Values from experiment

[experimental] FeO: Néel temperature = 183 K
[experimental] Fe (fcc): Néel temperature = 67 K
[experimental] BaCuO2.1 (body-centered cubic, approximate; He-annealed, oxygen excess 0.1±0.1; only Cu6 ring clusters order): Néel temperature = 15 K
[experimental] Fe0.65Mn0.35 (fcc): Néel temperature = 440 K
[experimental] Na2Ni2Cr(PO4)3 (C2/c, β, alluaudite type, canted antiferromagnet): Néel temperature = 46 K
[experimental] MnCl2(H2O)4: Néel temperature = 1.6 K
[experimental] CsNiBr3 (lower of two transitions): Néel temperature = 12 K
[experimental] YbRh2Si2 (I4/mmm, CeCu2Si2 type, approximate): Néel temperature = 0.07 K